Experimental results

[experimental] NaH2AsO4(H2O): monoclinic angle β = 90 °
[experimental] Ni49.9Mn28.6Ga21.5 (polycrystal, 7M martensite, as-prepared microwire, 263 K): monoclinic angle β = 94 °
[experimental] CoSO4(H2O)7 (bieberite): monoclinic angle β = 105 °
[experimental] Na5Fe3F14 (monoclinic low-temperature form): monoclinic angle β = 90 °
[experimental] Hg3CrO4S2 (edoylerite): monoclinic angle β = 119 °
[experimental] CaZn2(OH)6(H2O)2: monoclinic angle β = 78 °
[experimental] Ni3Pb2S2 (monoclinic): monoclinic angle β = 125 °
[experimental] Mn7(SiO4)3(OH)2 (leukophoenicite): monoclinic angle β = 104 °
[experimental] SrMgP2O7: monoclinic angle β = 91 °
[experimental] Pb14As3.78Sb2.22S23 (jordanite, monoclinic): monoclinic angle β = 118 °
[experimental] Na2Ca4Al10Si26O72(H2O)28 (stilbite): monoclinic angle β = 128 °
[experimental] Ag2.01Tl1.37Pb9.25As19.09Sb0.83S40 (rathite): monoclinic angle β = 101 °
[experimental] K2Al4(Si3Al)2O20(OH)4 (muscovite 2M1): monoclinic angle β = 95 °
[experimental] NbI5 (monoclinic): monoclinic angle β = 109 °
[experimental] RbMnF4(H2O) (powder, 100 K): monoclinic angle β = 105 °
[experimental] CuAlAsO5 (urusovite): monoclinic angle β = 100 °